{"formula": "Cs2Fe(SO4)2(H2O)6 (at 656 nm, greatest principal value)", "source": "lab-measured", "refractive index": 1.5069}
{"formula": "Na4P2O7(H2O)10 (C2/c, at 589 nm, monoclinic, middle principal value)", "source": "lab-measured", "refractive index": 1.4525}
{"formula": "Ba2NaNb5O15 (at 532.1 nm, orthorhombic, greatest principal value, 298 K)", "source": "lab-measured", "refractive index": 2.3672}
{"formula": "Sb2O3 (film, at 366 nm)", "source": "lab-measured", "refractive index": 2.29}
{"formula": "PbNb4O11 (at 632.8 nm, along b, 298 K)", "source": "lab-measured", "refractive index": 2.3667}
{"formula": "CdS (film, near infrared)", "source": "lab-measured", "refractive index": 2.2}
{"formula": "MnWO4 (at 589 nm, mean index, averaged over directions)", "source": "lab-measured", "refractive index": 2.24}
{"formula": "SiC (at 632.8 nm, along c)", "source": "lab-measured", "refractive index": 2.6794}
{"formula": "Al2(UO2)3(PO4)2(OH)6(H2O)10 (P21/c, at 589 nm, phuralumite, least principal value)", "source": "lab-measured", "refractive index": 1.559}
{"formula": "AlO(OH) (Pnma, at 589 nm, diaspore, middle principal value)", "source": "lab-measured", "refractive index": 1.722}
{"formula": "ZnS (F-43m, at 578 nm, sphalerite)", "source": "lab-measured", "refractive index": 2.375}
{"formula": "Na2SO4(H2O)10 (at 589.3 nm, mirabilite, birefringent)", "source": "lab-measured", "refractive index": 1.398}
{"formula": "K2ZrSi3O9(H2O) (P21/c, at 589 nm, kostylevite, greatest principal value)", "source": "lab-measured", "refractive index": 1.61}
{"formula": "Mn7SbAsO12 (Imma, at 589 nm, manganostibite, greatest principal value)", "source": "lab-measured", "refractive index": 1.96}
{"formula": "ZnS (Irtran 2)", "source": "lab-measured", "refractive index": 2.28}
{"formula": "Na0.87Ca0.13Al1.13Si2.87O8 (at 589 nm, oligoclase, greatest principal value)", "source": "lab-measured", "refractive index": 1.543}
{"formula": "NaF (Fm-3m, rocksalt)", "source": "lab-measured", "refractive index": 1.33}
{"formula": "Al(OH)3 (at 589 nm, II, greatest principal value)", "source": "lab-measured", "refractive index": 1.595}
{"formula": "KIO4 (at 589 nm, tetragonal)", "source": "lab-measured", "refractive index": 1.6205}
{"formula": "In0.44Sn0.03O0.53 (amorphous, film, at 730 nm, indium tin oxide, 200 nm thick, grown at room temperature in 10 mtorr oxygen)", "source": "lab-measured", "refractive index": 1.9}
{"formula": "NaH2AsO4(H2O) (at 535 nm, orthorhombic, least principal value)", "source": "lab-measured", "refractive index": 1.5418}
{"formula": "Ba0.5Sr0.5TiO3 (Pm-3m, film, at 850 nm, cubic perovskite, average over 800-900 nm, polycrystalline PLD film on quartz, 298 K)", "source": "lab-measured", "refractive index": 2.19}
{"formula": "Ti (at 1000 nm)", "source": "lab-measured", "refractive index": 3.3}
{"formula": "SiO2 (film, for wavelengths 1000-2000 nm)", "source": "lab-measured", "refractive index": 1.44}
{"formula": "ZnSe (film, typical average for coatings)", "source": "lab-measured", "refractive index": 2.44}
{"formula": "Na2Al24O37 (at 589 nm, β-alumina, approximate composition, in the basal plane)", "source": "lab-measured", "refractive index": 1.67}
{"formula": "Te (amorphous, low-energy limit n(0))", "source": "lab-measured", "refractive index": 3.3}
{"formula": "Ge (at 500000 nm)", "source": "lab-measured", "refractive index": 4.0043}
{"formula": "Si3N4 (at 589 nm, α, depends strongly on additives or impurities, least principal value)", "source": "lab-measured", "refractive index": 2.05}
{"formula": "Si (mid-range infrared, rounded)", "source": "lab-measured", "refractive index": 3.4}
{"formula": "BaAl12O19 (at 589 nm, in the basal plane)", "source": "lab-measured", "refractive index": 1.702}
{"formula": "GaSb (F-43m, at 827 nm, zincblende)", "source": "lab-measured", "refractive index": 4.388}